Experimental results

As measured, HoFeO3 (orthoferrite, weak net moment) is found to have a saturation magnetisation of 0.0091 T.